Experiments find that C (P63/mmc, graphite, natural single crystal, zero field, in the basal plane, 300 K) has a resistivity of 37 μΩ cm. Experiment gives Ga (solid at melting point, mean over directions, 303 K) a resistivity of 15 μΩ cm. Experiments find that Cu (film, RF-sputtered, annealed at 450 C in nitrogen, large-grained) has a resistivity of 1.8 μΩ cm. Experiment gives Pd (bulk value) a resistivity of 11 μΩ cm. Experiment gives Cu (film, thin-film electrode metal) a resistivity of 2.1 μΩ cm. Experiments find that Au (near room temperature, 298 K) has a resistivity of 2.4 μΩ cm. Experiment gives Au0.684Pd0.316 (polycrystal, 350 K) a resistivity of 13 μΩ cm. Experiments find that Ag (99.999% pure or purer, bulk, 273.15 K) has a resistivity of 1.5 μΩ cm.